Table 6. Band-gap energy of some solids
Material	E_g (eV)
CaHg	0
Hg₃NbF₆	0